Measured properties

[experimental] Ti (enthalpy of atomisation at 298 K, 298 K): cohesive energy = 472 kJ/mol
[experimental] Na (atomisation enthalpy at 298 K, 298 K): cohesive energy = 107.3 kJ/mol
[experimental] Cd (atomization enthalpy at 298 K, 298 K): cohesive energy = 112 kJ/mol
[experimental] NaCl (enthalpy of atomization): cohesive energy = 640 kJ/mol
[experimental] B (rhombohedral): cohesive energy = 561.03 kJ/mol
[experimental] Cu (sublimation enthalpy, standard state): cohesive energy = 339 kJ/mol
[experimental] V (sublimation enthalpy at 298.15 K, 298 K): cohesive energy = 515 kJ/mol
[experimental] Be (hcp, atomization enthalpy at 298 K, 298 K): cohesive energy = 325.9 kJ/mol
[experimental] K: cohesive energy = 91 kJ/mol
[experimental] Zn (standard enthalpy of vaporization to monatomic gas at 298 K, 298 K): cohesive energy = 130 kJ/mol
[experimental] Zn (enthalpy of atomization at 298 K, 298 K): cohesive energy = 131 kJ/mol
[experimental] K (Im-3m, bcc, sublimation enthalpy at 298 K, 298 K): cohesive energy = 89 kJ/mol
[experimental] W (Im-3m, bcc, enthalpy of formation of the gas at 298 K, 298.15 K): cohesive energy = 849.4 kJ/mol
[experimental] La (enthalpy of atomization at 298 K, 298 K): cohesive energy = 423 kJ/mol
[experimental] As (standard enthalpy of atomization at 298 K, 298 K): cohesive energy = 290 kJ/mol
[experimental] Nd (atomisation enthalpy at 298 K, 298 K): cohesive energy = 327.6 kJ/mol